{"formula": "PuCl3 (hexagonal, 293 K)", "source": "measured", "density [g/cm³]": 5.7}
{"formula": "Ba3MgTa2O9 (ceramic, hexagonal perovskite)", "source": "measured", "density [g/cm³]": 7.637}
{"formula": "SiC (ceramic, α, sintered with B and Al additions, about 99% dense)", "source": "measured", "density [g/cm³]": 3.17}
{"formula": "Cu2BaSnS4 (trigonal, X-ray density from lattice parameters)", "source": "measured", "density [g/cm³]": 4.616}
{"formula": "Pb2CuCl2(OH)4 (P4mm, diaboleite)", "source": "measured", "density [g/cm³]": 5.42}
{"formula": "Fe3O4", "source": "measured", "density [g/cm³]": 5.15}
{"formula": "Sn (average specific gravity)", "source": "measured", "density [g/cm³]": 7.3}
{"formula": "KAlSi3O8 (orthoclase, 298 K)", "source": "measured", "density [g/cm³]": 2.583}
{"formula": "SrFe12O19 (P63/mmc, magnetoplumbite, theoretical (X-ray) density, 298 K)", "source": "measured", "density [g/cm³]": 5.14}
{"formula": "Zn(NH2)2 (amorphous, 298 K)", "source": "measured", "density [g/cm³]": 2.13}
{"formula": "Bi(NO3)3(H2O)5 (P-1, triclinic)", "source": "measured", "density [g/cm³]": 2.83}
{"formula": "Sb2O3 (valentinite, 298 K)", "source": "measured", "density [g/cm³]": 5.76}
{"formula": "Ca6Al2(SO4)3(OH)12(H2O)26 (ettringite, 298 K)", "source": "measured", "density [g/cm³]": 1.73}
{"formula": "MgCr2O4 (Fd-3m, spinel, specific gravity)", "source": "measured", "density [g/cm³]": 4.41}
{"formula": "Na2Ca(SO4)2 (glauberite, mineral specific gravity)", "source": "measured", "density [g/cm³]": 2.78}
{"formula": "Gd2(MoO4)3", "source": "measured", "density [g/cm³]": 4.6}
{"formula": "MgB2 (theoretical (X-ray) density)", "source": "measured", "density [g/cm³]": 2.62}
{"formula": "ZnSe2O5(H2O)3 (experimental density)", "source": "measured", "density [g/cm³]": 3.212}
{"formula": "Ca3Fe2(SiO4)3 (Ia-3d, andradite garnet, from specific gravity, natural gem material)", "source": "measured", "density [g/cm³]": 3.85}
{"formula": "CaNd2(UO2)(CO3)4(OH)2(H2O)6 (shabaite-(Nd), measured specific gravity)", "source": "measured", "density [g/cm³]": 3.13}
{"formula": "CuFeS2 (chalcopyrite)", "source": "measured", "density [g/cm³]": 4.3}
{"formula": "PuO2 (cubic, theoretical density)", "source": "measured", "density [g/cm³]": 11.46}
{"formula": "Ca3Si(OH)6(CO3)(SO4)(H2O)12 (thaumasite, calculated from X-ray cell, 180 K)", "source": "measured", "density [g/cm³]": 1.89}
{"formula": "Ag (specific gravity relative to water)", "source": "measured", "density [g/cm³]": 10.43}
{"formula": "Cs2GeCl6 (Fm-3m, I1_1)", "source": "measured", "density [g/cm³]": 3.45}
{"formula": "Be2SiO4 (phenakite, 298 K)", "source": "measured", "density [g/cm³]": 3}
{"formula": "Sr(Fe0.67Re0.33)O3 (perovskite-type)", "source": "measured", "density [g/cm³]": 6.34}
{"formula": "CsV(SO4)2(H2O)12 (293 K)", "source": "measured", "density [g/cm³]": 2.033}
{"formula": "KAlSi3O8 (C2/m, orthoclase, from specific gravity)", "source": "measured", "density [g/cm³]": 2.5}
{"formula": "W (reinforcement filament or whisker, from specific gravity)", "source": "measured", "density [g/cm³]": 19.3}
{"formula": "Co(IO3)2(H2O)6 (294 K)", "source": "measured", "density [g/cm³]": 3.689}
{"formula": "CsCl (273 K)", "source": "measured", "density [g/cm³]": 3.9887}